Laboratory data

In the laboratory, La0.80Ca0.20MnO3 (orthorhombic perovskite) shows a Curie temperature of 198 K.

In the laboratory, Fe75P16B6Al3 (amorphous) shows a Curie temperature of 630 K.

In the laboratory, (Fe0.50V0.50)2O3 shows a Curie temperature of 455 K.

According to lab measurements, Pd2MnGe (L21) has a Curie temperature of 170 K.

In the laboratory, Co (γ) shows a Curie temperature of 1388 K.

In the laboratory, Dy3Co0.4Fe4.2Ge0.4O12 shows a Curie temperature of 472 K.

According to lab measurements, Pr0.5Sr0.5MnO3 (perovskite, ferromagnetic metal above 140 K, antiferromagnetic below) has a Curie temperature of 270 K.

According to lab measurements, Sr2FeMoO6 (double perovskite) has a Curie temperature of 436 K.

According to lab measurements, La0.67Pb0.33Mn0.92Co0.08O3 has a Curie temperature of 316 K.

In the laboratory, Fe73.44Ga26.56 (Fm-3m, D0_3) shows a Curie temperature of 675 K.

According to lab measurements, SmZn has a Curie temperature of 127 K.

According to lab measurements, NiCr0.9Fe1.1O4 (ceramic, nanocrystalline) has a Curie temperature of 678 K.